Laboratory data

Experiment gives Cu (Debye fit near T = 0.3 theta, calorimetric) a Debye temperature of 310 K. Experiment gives Pu a Debye temperature of 171 K. Experiment gives Fe (limit at 0 K, elastic) a Debye temperature of 478.1 K. Experiments find that C (Fd-3m, diamond, fitted where Cm = half of 3R, calorimetric) has a Debye temperature of 1860 K.